In the laboratory, ZnO ((000-1) face, chemically cleaned, air exposed, highest value; ideality factor 1.06, with Ag) shows a Schottky barrier for electrons of 0.99 eV.
In the laboratory, Si (n-type, typical value, with Pt) shows a Schottky barrier for electrons of 0.9 eV.
In the laboratory, MoSe2 (8 nm thick flake, with Ni) shows a Schottky barrier for electrons of 0.28 eV.
According to lab measurements, ZnSe (Cr/Au contact, vapour-phase-grown ZnSe, with Cr) has a Schottky barrier for electrons of 1.26 eV.
According to lab measurements, Si (n-type, etched surface, with Ag) has a Schottky barrier for electrons of 0.56 eV.
In the laboratory, Si ((111) face, n-type, epitaxial type A, 7-fold interface, with NiSi2) shows a Schottky barrier for electrons of 0.65 eV.
In the laboratory, SiC (n-type; average where reported values spread, with Pd, 300 K) shows a Schottky barrier for electrons of 1.2 eV.
According to lab measurements, GaAs (vacuum-cleaved surface, with Pt, 298 K) has a Schottky barrier for electrons of 0.94 eV.
In the laboratory, SiC (P63mc, 4H, C face, zero-field barrier, with Au) shows a Schottky barrier for electrons of 1.88 eV.
According to lab measurements, GaSb (n-type, highest reported value, with In, 300 K) has a Schottky barrier for electrons of 0.6 eV.
According to lab measurements, Ga2O3 (C2/m, β, blade-shaped sidewall after metal-assisted chemical etching, oxygen-deficient surface (O/Ga 1.08), with Pt) has a Schottky barrier for electrons of 1.13 eV.
According to lab measurements, Si ((111) face, n-type, epitaxial type B, tentatively 7-fold interface, with CoSi2) has a Schottky barrier for electrons of 0.4 eV.